Experimental results

According to lab measurements, PuBi (Fm-3m, NaCl type, X-ray density) has a density of 12 g/cm³. In the laboratory, Si3N4 (ceramic, hot-pressed, non-porous, 1-5% MgO additive) shows a density of 3.2 g/cm³. In the laboratory, CrSi2 (hexagonal) shows a density of 4.9 g/cm³. In the laboratory, CaO (cubic, 298 K) shows a density of 3.3 g/cm³. According to lab measurements, Ca3Cr2(SiO4)3 (garnet) has a density of 3.8 g/cm³. In the laboratory, SiO2 (α-tridymite (high-temperature, hexagonal), at the transition temperature) shows a density of 2.2 g/cm³. According to lab measurements, ReTe2 (Pbca, orthorhombic, calculated from lattice constants) has a density of 9.7 g/cm³. In the laboratory, CaCO3 (R-3c, calcite, specific gravity of mineral) shows a density of 2.7 g/cm³.